formula, source, static permittivity
Ge (low frequency), experimental, 16
"Be3Al2Si6O18 (P6/mcc, beryl, at 1 kHz, along c)", experimental, 5.95
ZnO (wurtzite), experimental, 9.15
"CdS (in the basal plane, 300 K)", experimental, 8.67
BaTiO3 (along a), experimental, 2200
"Ba4.5Sm9Ti18O54 (ceramic, microwave frequency, hot-pressed)", experimental, 91
"NiWO4 (at 5-500 kHz, along c, 298 K)", experimental, 19.7
PbTe (film), experimental, 1380
"Sm0.5Li0.5TiO3 (ceramic, microwave frequency)", experimental, 55
"(NH4)2SO4 (neither constant stress nor constant strain, along c, 213 K)", experimental, 8
"HfO2 (film, 30.1 nm sputtered at room temperature on 4 nm ALD HfO2)", experimental, 9.4
ZnSe (80 K), experimental, 8.76
"BaTiO3 (ceramic, poled ceramic)", experimental, 1900
"LaGaO3 (ceramic, at 5 GHz)", experimental, 27
"Al2O3 (sapphire, at 8.5 GHz, in the basal plane, 873 K)", experimental, 10.1
"BaZr0.25Ti0.75O3 (film, perovskite, zero field, polycrystalline film on Pt/Ti/SiO2/Si)", experimental, 507
"Ba3MgTa2O9 (ceramic, at microwave frequency, about 10 GHz)", experimental, 24
"Bi0.95Ce0.05NbO4 (ceramic, microwave)", experimental, 46.4
"AgGaS2 (I-42d, chalcopyrite)", experimental, 8.37
"Gd2O3 (film, ion-beam-assisted deposition)", experimental, 7.4
KNbO3 (component associated with r42), experimental, 1000
"BaTiO3 (ceramic, at 20 kHz, dense nanostructured ceramic, 99.1 nm grains, approximate, 303 K)", experimental, 1040
"KNO3 (orthorhombic, along a, 298 K)", experimental, 5
"BaTiO3 (P4mm, tetragonal, single-domain, constant stress, along c)", experimental, 129
"HgS (α (cinnabar), along c)", experimental, 23.5
"SiO2 (amorphous, fused quartz, at 1 MHz)", experimental, 3.9
"TlBr (Pm-3m, CsCl type, 1.5 K)", experimental, 35.1
"LiGaO2 (orthorhombic, unclamped, along b)", experimental, 6.18
"Al2O3 (ceramic, 99.5% alumina, sintered, not fully dense, 1 kHz to 1 GHz, 298 K)", experimental, 9.4
"TiO2 (P42/mnm, rutile, along a)", experimental, 86.65
"NaNO2 (small alternating voltage, along c, 298 K)", experimental, 8
"Bi0.5Pb0.5Dy0.025Fe0.475Ti0.5O3 (ceramic, tetragonal perovskite, at 100 kHz, 298 K)", experimental, 135.87